Task: give the experimental result for Cu (at 400 nm, 298 K).
Answer: extinction coefficient 2.21

Task: give the experimental result for ZrO2 (film, at 515 nm, reactively evaporated, oxygen not ionized, absorption only).
Answer: extinction coefficient 0.00016

Task: give the experimental result for Au (film, at 600 nm).
Answer: extinction coefficient 2.9

Q: What extinction coefficient has been measured for V (at 632.8 nm)?
A: 3.334.

Task: give the experimental result for NiSi (film, at 213.8 nm, polycrystalline film).
Answer: extinction coefficient 1.632

Q: What extinction coefficient has been measured for Ag (film, at 582 nm)?
A: 3.85.

Q: What extinction coefficient has been measured for Ni (film, at 668 nm, electrolytically deposited)?
A: 3.8.

Q: What extinction coefficient has been measured for Ag (at 405 nm)?
A: 2.11.

Q: What extinction coefficient has been measured for Ag (at 548.23 nm)?
A: 3.586.

Task: give the experimental result for W (at 436 nm).
Answer: extinction coefficient 2.47

Q: What extinction coefficient has been measured for Hf (at 2384 nm, in the basal plane)?
A: 4.65.

Q: What extinction coefficient has been measured for Mo (at 633 nm)?
A: 3.55.

Task: give the experimental result for Ag (at 206 nm).
Answer: extinction coefficient 1.23

Task: give the experimental result for Ni (at 420 nm, bulk sample).
Answer: extinction coefficient 2.53

Q: What extinction coefficient has been measured for Cd (at 488 nm, in the basal plane)?
A: 3.22.

Task: give the experimental result for GaP (at 66680 nm).
Answer: extinction coefficient 0.00531